Experimental results

[measured] NdS: linear thermal expansion coefficient = 14.4 10⁻⁶/K
[measured] SiO2 (amorphous, Type III, wet synthetic, 273 to 573 K): linear thermal expansion coefficient = 0.6 10⁻⁶/K
[measured] PbSe (613 K): linear thermal expansion coefficient = 19.5 10⁻⁶/K
[measured] SrO (Fm-3m, NaCl type, 273 to 573 K): linear thermal expansion coefficient = 13.7 10⁻⁶/K
[measured] KI (Fm-3m, NaCl structure, 283 K): linear thermal expansion coefficient = 40 10⁻⁶/K
[measured] Cs2CuCl4 (along c, 275 K): linear thermal expansion coefficient = 56.1 10⁻⁶/K
[measured] AlN (ceramic, commercial sintered ceramic, likely with Y2O3 sintering aid): linear thermal expansion coefficient = 5.7 10⁻⁶/K
[measured] PrBaCuCoO5 (double perovskite, oxygen content 5+delta): linear thermal expansion coefficient = 15.2 10⁻⁶/K
[measured] Ge (Fd-3m, diamond (A4), mean value): linear thermal expansion coefficient = 6 10⁻⁶/K
[measured] Li (100 K): linear thermal expansion coefficient = 23 10⁻⁶/K
[measured] CdS (hexagonal, in the basal plane): linear thermal expansion coefficient = 4.6 10⁻⁶/K
[measured] Sc (in the basal plane, 100 K): linear thermal expansion coefficient = 7.2 10⁻⁶/K